{"formula": "TeO2 (P41212, paratellurite, polarised along [-110], along [110])", "source": "lab-measured", "transverse speed of sound [km/s]": 0.617}
{"formula": "CaTiO3 (perovskite)", "source": "lab-measured", "transverse speed of sound [km/s]": 5.07}
{"formula": "Ta", "source": "lab-measured", "transverse speed of sound [km/s]": 2.09}
{"formula": "Mg1.8Fe0.2SiO4 (Pnma, polycrystal, olivine structure, bulk density 3.270 g/cm3)", "source": "lab-measured", "transverse speed of sound [km/s]": 4.77}
{"formula": "ZnO (P63mc, polycrystal, zincite, 99% dense, 298 K)", "source": "lab-measured", "transverse speed of sound [km/s]": 2.803}
{"formula": "Ba6Er2Al4O15 (ceramic, about 96% dense ceramic, 298 K)", "source": "lab-measured", "transverse speed of sound [km/s]": 3.151}
{"formula": "CdTe (polarised along [1-10], along [110], 293 K)", "source": "lab-measured", "transverse speed of sound [km/s]": 1.2}
{"formula": "Ni (along [111])", "source": "lab-measured", "transverse speed of sound [km/s]": 2.97}
{"formula": "Mg2SiO4 (forsterite, displacement along [100], along [010])", "source": "lab-measured", "transverse speed of sound [km/s]": 5.01}
{"formula": "B4C (ceramic)", "source": "lab-measured", "transverse speed of sound [km/s]": 8.7}
{"formula": "Ge (along [001], 300 K)", "source": "lab-measured", "transverse speed of sound [km/s]": 3.5424}
{"formula": "NaAlSi2O6 (C2/c, pyroxene (jadeite))", "source": "lab-measured", "transverse speed of sound [km/s]": 5.03}
{"formula": "CdTe (cubic, along [100], 293 K)", "source": "lab-measured", "transverse speed of sound [km/s]": 1.87}
{"formula": "Mg2SiO4 (forsterite, displacement along [100], along [001])", "source": "lab-measured", "transverse speed of sound [km/s]": 5.019}
{"formula": "Cu (approximate)", "source": "lab-measured", "transverse speed of sound [km/s]": 2.27}
{"formula": "AlN (ceramic, hot pressed, 1% porosity)", "source": "lab-measured", "transverse speed of sound [km/s]": 6.27}
{"formula": "TiO2 (298 K)", "source": "lab-measured", "transverse speed of sound [km/s]": 5.13}
{"formula": "SiO2 (amorphous)", "source": "lab-measured", "transverse speed of sound [km/s]": 3.77}
{"formula": "NaBi(MoO4)2 (scheelite type, polarised along [001], along [110])", "source": "lab-measured", "transverse speed of sound [km/s]": 2.154}
{"formula": "Re", "source": "lab-measured", "transverse speed of sound [km/s]": 2.89}
{"formula": "Pb", "source": "lab-measured", "transverse speed of sound [km/s]": 0.79}
{"formula": "NaBr (Fm-3m, rock salt, Hill average of single-crystal elastic constants, 295 K)", "source": "lab-measured", "transverse speed of sound [km/s]": 1.9}
{"formula": "FeS2 (pyrite)", "source": "lab-measured", "transverse speed of sound [km/s]": 5.45}
{"formula": "Y", "source": "lab-measured", "transverse speed of sound [km/s]": 2.52}